Measurements on Y (enthalpy of atomization at room temperature, 298 K) yield a cohesive energy of 423 kJ/mol. By experiment, one obtains for Pt (extrapolated to the melting point) a cohesive energy of 531 kJ/mol. Measurements on Ca (sublimation enthalpy to monatomic gas at 298 K, 298 K) yield a cohesive energy of 178.2 kJ/mol. By experiment, one obtains for Li (atomization enthalpy at 298 K, 298 K) a cohesive energy of 160.7 kJ/mol. Measurements on Ge (enthalpy of atomization) yield a cohesive energy of 376 kJ/mol. Measurements on Pd (fcc, standard enthalpy of atomization at 298 K, 298 K) yield a cohesive energy of 372.4 kJ/mol. By experiment, one obtains for Gd (heat of sublimation) a cohesive energy of 400.6 kJ/mol. Measurements on As (enthalpy of atomisation at 298.15 K, 298.15 K) yield a cohesive energy of 302.5 kJ/mol. Measurements on Sn (metallic, enthalpy of atomisation) yield a cohesive energy of 302 kJ/mol. Measurements on Nd (0 K) yield a cohesive energy of 328.6 kJ/mol. By experiment, one obtains for Np (atomisation enthalpy) a cohesive energy of 465 kJ/mol. Measurements on Mg (standard enthalpy of sublimation, not 0 K) yield a cohesive energy of 149 kJ/mol. Measurements on Cr (heat of atomization at 298 K, 298 K) yield a cohesive energy of 397 kJ/mol. Measurements on Ag (fcc, sublimation enthalpy) yield a cohesive energy of 285 kJ/mol. By experiment, one obtains for Dy (enthalpy of atomisation at 298 K, not 0 K, 298 K) a cohesive energy of 290.4 kJ/mol. Measurements on Be (atomization enthalpy of standard state, 298 K) yield a cohesive energy of 324.3 kJ/mol. By experiment, one obtains for Tb (sublimation enthalpy at 25 C, 298 K) a cohesive energy of 388.7 kJ/mol. By experiment, one obtains for Ce (enthalpy of atomisation at 298 K, not 0 K, 298 K) a cohesive energy of 420.1 kJ/mol. By experiment, one obtains for Co (enthalpy of atomization) a cohesive energy of 428 kJ/mol. Measurements on Re (P63/mmc, hexagonal close-packed, standard sublimation enthalpy) yield a cohesive energy of 791 kJ/mol. Measurements on Cs (Im-3m, bcc (W type), sublimation enthalpy) yield a cohesive energy of 78.2 kJ/mol. Measurements on Rb (sublimation enthalpy at 25 C, 298 K) yield a cohesive energy of 85.81 kJ/mol. By experiment, one obtains for Ga (enthalpy of atomization at room temperature, 298 K) a cohesive energy of 277 kJ/mol. Measurements on Te (atomization enthalpy of standard state, 298 K) yield a cohesive energy of 196.7 kJ/mol. By experiment, one obtains for Ir (enthalpy of atomization) a cohesive energy of 665 kJ/mol. Measurements on Li (Im-3m, bcc, standard sublimation enthalpy) yield a cohesive energy of 161 kJ/mol. By experiment, one obtains for Ti (standard enthalpy of vaporization to monatomic gas at 298 K, 298 K) a cohesive energy of 474 kJ/mol. By experiment, one obtains for Sc (atomization enthalpy at 298 K, not 0 K, 298 K) a cohesive energy of 377.8 kJ/mol. By experiment, one obtains for Ag (fcc, heat of sublimation) a cohesive energy of 284 kJ/mol. Measurements on Ho (standard enthalpy of atomisation) yield a cohesive energy of 300.8 kJ/mol. Measurements on C (graphite, atom formation energy from graphite) yield a cohesive energy of 717 kJ/mol. Measurements on Pt (heat of sublimation) yield a cohesive energy of 565.7 kJ/mol.